According to lab measurements, AgAlTe2 has a band gap of 2.27 eV.
In the laboratory, SiC shows a band gap of 3.2 eV.
According to lab measurements, SiO2 (amorphous, film, approximate, thermally grown oxide) has a band gap of 9.0 eV.
According to lab measurements, Ga0.5In0.5P (film, subcell lattice-matched to Ge) has a band gap of 1.86 eV.
In the laboratory, V2O5 (300 K) shows a band gap of 2.5 eV.
In the laboratory, CuFeS2 (I-42d, chalcopyrite) shows a band gap of 0.5 eV.
According to lab measurements, RbBr (Fm-3m, rocksalt) has a band gap of 7.4 eV.
In the laboratory, CdSe (298 K) shows a band gap of 1.73 eV.
In the laboratory, SiC (R3m, 24R, indirect, exciton energy gap, optical absorption, 300 K) shows a band gap of 2.7 eV.
According to lab measurements, Te (along c, 300 K) has a band gap of 0.33 eV.
In the laboratory, Pb7Bi4Se13 (monoclinic) shows a band gap of 0.29 eV.
According to lab measurements, SiC (F-43m, 3C, conduction band minimum at X, 2 K) has a band gap of 2.39 eV.